compound	thermal conductivity (measured) [W/(m K)]
Bi6Cu2Se3.4Br0.6O6 (polycrystal, lattice part, perpendicular to sintering pressure, textured SPS sample, 873 K)	0.5
Fe (Armco iron, 298 K)	71
TiO2 (ceramic, 298 K)	7.6
Gd (polycrystal, 80 K)	15
Bi (polycrystal, 150 K)	12
Ag (800 K)	397
Sn (white, 293 K)	63
C (graphite, pyrolytic graphite, along c, 1300 K)	1.9
Ni (273 K)	84
SiC (polycrystal)	67
InAs	21
ThO2 (1033 K)	3.6
W (873 K)	112
Al2O3 (ceramic, 99.5% purity, 293 K)	29
B (highest-purity specimen, 500 K)	12
SiO2 (amorphous, film, thin sputtered oxide)	1.1